Laboratory data

According to lab measurements, PbS (at 546 nm, galena, in air) has a reflectance of 43 %.

In the laboratory, Mg (at 9000 nm, polished) shows a reflectance of 93 %.

In the laboratory, Ag (at 1000 nm) shows a reflectance of 99 %.

According to lab measurements, FeS2 (Pnnm, at 580 nm, marcasite, R2, higher of two polarisations, polished section) has a reflectance of 54 %.

According to lab measurements, Si (at 235 nm) has a reflectance of 62 %.

In the laboratory, W (at 3000 nm, polished, near-normal incidence) shows a reflectance of 94 %.

In the laboratory, Cu6Hg3Sb4S12 (at 580 nm, gruzdevite) shows a reflectance of 33 %.

According to lab measurements, Ni (film, at 1500 nm, electrolytically deposited, normal incidence) has a reflectance of 79 %.